NaCo2O4 (in the basal plane, 300 K) by measurement -> Seebeck coefficient 100 μV/K
Sm (1000 K) by measurement -> Seebeck coefficient -3 μV/K